Laboratory data

compound & method & Pockels coefficient [pm/V] \\
\hline
ZnO (P63mc, at 632.8 nm, wurtzite, r33) & experiment & 2.6 \\
CuGaS2 (I-42d, at 1150 nm, r63, 298 K) & experiment & 1.66 \\
Sr0.75Ba0.25Nb2O6 (at 633 nm, tetragonal 4mm, r51, unclamped) & experiment & 42 \\
LiNbO3 (at 632.8 nm, r22, clamped, congruent, 298 K) & experiment & 3.8 \\
Ba2NaNb5O15 (orthorhombic, r23, magnitude only, sign not determined) & experiment & 13 \\
NH4H2PO4 (at 632.8 nm, r63, clamped) & experiment & 4.5 \\
LiNbO3 (at 633 nm, r13, unclamped (low frequency)) & experiment & 10 \\
LiTaO3 (R3c, at 633 nm, r33, unclamped, congruent composition) & experiment & 30 \\
Ba2NaNb5O15 (at 633 nm, r23, unclamped (low frequency)) & experiment & 13 \\
KH2PO4 (at 633 nm, r63, low frequency, unclamped) & experiment & 11 \\
BaSr3Nb8O24 (at 630 nm, r13, 298 K) & experiment & 67 \\
LiIO3 (hexagonal, r33, 298 K) & experiment & 6.4 \\
ZnSe (at 633 nm, cubic, r41, high frequency (clamped)) & experiment & 2 \\
LiTaO3 (at 633 nm, r33, used for 4.2 GHz) & experiment & 33 \\
InP (at 1300 nm, r41) & experiment & 1.3 \\
LiNbO3 (at 633 nm, r33, clamped and unclamped equal, absolute value, congruent, doped 1 mol% ZrO2) & experiment & 29 \\
Ba2NaNb5O15 (largest reported component) & experiment & 92 \\
LiNbO3 (at 1047 nm, r13, unclamped, congruent, 298 K) & experiment & 8 \\
Sr0.75Ba0.25Nb2O6 (at 633 nm, tetragonal (4mm), r33, unclamped) & experiment & 1340 \\
NH4H2PO4 (r41, magnitude (sign given as negative)) & experiment & 23.1 \\
LiNbO3 (at 633 nm, r51, clamped) & experiment & 18.2 \\
GdCa4O(BO3)3 (at 632.8 nm, r42, unclamped, 298 K) & experiment & 0.5 \\
LiNbO3 (r22, clamped, 298 K) & experiment & 3.4 \\
Sr0.75Ba0.25Nb2O6 (at 500 nm, r33) & experiment & 1400 \\